Experimental results

According to lab measurements, Fe (γ, dilute solid solution, for B, 1373 K) has a diffusion coefficient of 9e-07 cm²/s. In the laboratory, Ag0.655Cu0.345I (interdiffusion, for Cu, 573 K) shows a diffusion coefficient of 1.3e-05 cm²/s. According to lab measurements, Pb (fcc, 2 at% Mg, for Mg, 523 K) has a diffusion coefficient of 8.6e-10 cm²/s. According to lab measurements, Fe3Si (for Si, 1373 K) has a diffusion coefficient of 3e-09 cm²/s. According to lab measurements, Mg (for La, 868 K) has a diffusion coefficient of 1.57e-08 cm²/s. According to lab measurements, Na0.9987K0.0013 (polycrystal, for Na, 323 K) has a diffusion coefficient of 2.28e-08 cm²/s. According to lab measurements, Bi (for Bi, along c, 485 K) has a diffusion coefficient of 2.4e-17 cm²/s. In the laboratory, Ge (for In, 1073 K) shows a diffusion coefficient of 2e-13 cm²/s. In the laboratory, Mn0.197Ni0.803 (chemical interdiffusion, for Mn, 1223 K) shows a diffusion coefficient of 9.26e-11 cm²/s. According to lab measurements, Mg (for La, 847 K) has a diffusion coefficient of 1.18e-08 cm²/s. In the laboratory, Ge (for Se, 1193 K) shows a diffusion coefficient of 1e-10 cm²/s. According to lab measurements, Fe (austenite, 1 at% C, for C, 1401 K) has a diffusion coefficient of 1.08e-06 cm²/s. In the laboratory, Cu0.9701Zn0.0299 (polycrystal, for Cu, 1220 K) shows a diffusion coefficient of 8.33e-10 cm²/s. In the laboratory, Cr8.8Ni40Co51 (ternary interdiffusion, main coefficient, Co as solvent, solvent-fixed frame, for Ni, 1573 K) shows a diffusion coefficient of 4.7e-10 cm²/s. In the laboratory, CoO (chemical diffusion coefficient, Li-doped x=0.0118, in air, for Co, 1373 K) shows a diffusion coefficient of 8.2e-07 cm²/s. According to lab measurements, Fe (Fm-3m, γ, dilute solid solution, for Ni, 1373 K) has a diffusion coefficient of 8e-12 cm²/s. According to lab measurements, Si (for C, 1573 K) has a diffusion coefficient of 2.2e-10 cm²/s. In the laboratory, Nb (for H, 773 K) shows a diffusion coefficient of 0.0001 cm²/s. According to lab measurements, Si (for B, 1473 K) has a diffusion coefficient of 2e-12 cm²/s. In the laboratory, CdTe (for Cu, 300 K) shows a diffusion coefficient of 3e-12 cm²/s. In the laboratory, SiO2 (amorphous, film, for Ga, 1373 K) shows a diffusion coefficient of 5.3e-11 cm²/s. According to lab measurements, MoSi2 (approximate value, for Si, along c, 1010 K) has a diffusion coefficient of 3e-14 cm²/s. In the laboratory, Mg1.2Mn0.8SiO4 (olivine, Mn-Mg interdiffusion, for Mn, along c, 1473 K) shows a diffusion coefficient of 2.4e-11 cm²/s. According to lab measurements, SiO2 (amorphous, for Ne, 298 K) has a diffusion coefficient of 5e-12 cm²/s.